Values from experiment

- B4C (ceramic, hot-pressed, 99.5% dense): transverse speed of sound (lab-measured) 8.7 km/s
- GaAs (F-43m, zincblende, parallel-polarised mode, along [110]): transverse speed of sound (lab-measured) 3.35 km/s
- Ba2YbAlO5 (ceramic): transverse speed of sound (lab-measured) 2.625 km/s
- InP (F-43m, zincblende, 300 K): transverse speed of sound (lab-measured) 3.1 km/s
- LiIO3 (α, along c, 293 K): transverse speed of sound (lab-measured) 1.99 km/s
- Cu (annealed): transverse speed of sound (lab-measured) 2.33 km/s
- SiO2 (quartz): transverse speed of sound (lab-measured) 4.121 km/s
- Ba6Gd2Al4O15 (ceramic, about 95% dense ceramic, 298 K): transverse speed of sound (lab-measured) 2.907 km/s